Band-gap energy
- LiCdP: 1.3 eV
- CdMoTeO6: 3.59 eV